Measured properties

compound	vacancy migration energy (lab-measured) [eV]
KBr (cation vacancy, migration enthalpy, for K)	0.65
AgCl (Fm-3m, rocksalt, defect interactions neglected, for Ag)	0.32